Values from experiment

formula & method & diffusion prefactor D0 [cm²/s] \\
\hline
Pd0.77Ag0.23 (film, 8.5 um sputtered membrane, after air treatment, for H, 573 to 673 K) & experiment & 0.0017 \\
Mg2SiO4 (Pnma, forsterite, tracer diffusivity, no anisotropy within error, for Si, 1573 to 1973 K) & experiment & 1.5e-06 \\
W (chemical diffusion, for N, 1673 to 2473 K) & experiment & 0.0024 \\
Fe (α, paramagnetic region, Arrhenius fit, for Cu, 1045 to 1173 K) & experiment & 114.33 \\